Laboratory data

According to lab measurements, In0.53Ga0.47As has a hole mobility of 450 cm²/(V s).
According to lab measurements, Sn0.926Mn0.074Te (8.6e+20 carriers per cm³, p-type, low temperature (1.5-20 K)) has a hole mobility of 19 cm²/(V s).
In the laboratory, C (Fd-3m, diamond, CVD-grown) shows a hole mobility of 480 cm²/(V s).
According to lab measurements, SrCu2O2 (6.1e+17 carriers per cm³, tetragonal, K-doped at Sr site, p-type, 300 K) has a hole mobility of 0.46 cm²/(V s).
In the laboratory, InSb (F-43m, sphalerite, 298 K) shows a hole mobility of 750 cm²/(V s).
According to lab measurements, Ge0.95Mn0.05Te (2e+21 carriers per cm³, 300 K) has a hole mobility of 14 cm²/(V s).
According to lab measurements, GaAs (Cd-implanted p-type layer, 1e15 cm-2 at 60 keV, annealed 800 C, residual defects, Hall, 300 K) has a hole mobility of 130 cm²/(V s).
According to lab measurements, SiC (P63mc, 6H, doping 1e16 cm-3, 298 K) has a hole mobility of 90 cm²/(V s).
According to lab measurements, GaN (film, 3e+17 carriers per cm³, Mg-doped p-type, thermally annealed) has a hole mobility of 10 cm²/(V s).
In the laboratory, Cd4Sb3 (β, monoclinic) shows a hole mobility of 900 cm²/(V s).
According to lab measurements, AlAs (F-43m, zincblende, intrinsic, 300 K) has a hole mobility of 200 cm²/(V s).
In the laboratory, AlSb (highest value obtained, drift, 300 K) shows a hole mobility of 400 cm²/(V s).
According to lab measurements, CuGaO2 (film, 1.7e+18 carriers per cm³, p-type, Hall) has a hole mobility of 0.23 cm²/(V s).
In the laboratory, GaSb (F-43m, zincblende, 77 K) shows a hole mobility of 6000 cm²/(V s).
According to lab measurements, SnTe has a hole mobility of 50 cm²/(V s).
According to lab measurements, GaSb (ZnS type) has a hole mobility of 1400 cm²/(V s).
In the laboratory, Si (film, 1e+16 carriers per cm³, p-type, 1.0 um (100) film on (1-102) sapphire, Hall) shows a hole mobility of 120 cm²/(V s).
In the laboratory, ZnGeP2 (1e+16 carriers per cm³, p-type, 298 K) shows a hole mobility of 7 cm²/(V s).
In the laboratory, ZnGeP2 (I-42d, 2.5e+10 carriers per cm³, chalcopyrite, Au-doped, p-type, Hall, 300 K) shows a hole mobility of 30 cm²/(V s).
In the laboratory, C (film, diamond, B-doped homoepitaxial film on (100), maximum mobility, 300 K hole density 2.3e15 cm-3, 400 K) shows a hole mobility of 100 cm²/(V s).
In the laboratory, InAs (purest available material, drift, 300 K) shows a hole mobility of 450 cm²/(V s).
According to lab measurements, AlN (298 K) has a hole mobility of 14 cm²/(V s).
According to lab measurements, AgBr (drift, 298 K) has a hole mobility of 1 cm²/(V s).
In the laboratory, CeFe4P12 (1.4e+19 carriers per cm³, 298 K) shows a hole mobility of 25 cm²/(V s).
According to lab measurements, ZnO (film, 4e+17 carriers per cm³, p-type, Ga-N co-doped, sol-gel, as-deposited, Hall) has a hole mobility of 3.1 cm²/(V s).
According to lab measurements, PtSb2 (p-type, Hall coefficient 1.89 cm3/C, Hall, 77 K) has a hole mobility of 1720 cm²/(V s).
In the laboratory, C (diamond) shows a hole mobility of 2100 cm²/(V s).
In the laboratory, InAs (weak doping limit, 300 K) shows a hole mobility of 460 cm²/(V s).
According to lab measurements, PbTe (6e+18 carriers per cm³, p-type, Ag-doped, Hall, 77 K) has a hole mobility of 1200 cm²/(V s).
According to lab measurements, Sn (Fd-3m, α (grey tin), from measured T^-3/2 law, 298 K) has a hole mobility of 1780 cm²/(V s).
According to lab measurements, InAs0.9Sb0.1 (film, 1e+18 carriers per cm³, p-type, MBE layer on semi-insulating GaAs, Hall) has a hole mobility of 300 cm²/(V s).
According to lab measurements, Fe3O4 (approximate, 298 K) has a hole mobility of 0.1 cm²/(V s).